Laboratory data

formula, source, elastic constant C12 [GPa]
"Y3Ga5O12 (garnet, 300 K)", measured, 117.3